Laboratory data

When Gd (P63/mmc, hcp, to Sm-type, sluggish, approximate) is measured, the transition pressure is 25 kbar. When Ce (Fm-3m, fcc, to unspecified high-pressure form, 298 K) is measured, the transition pressure is 7 kbar.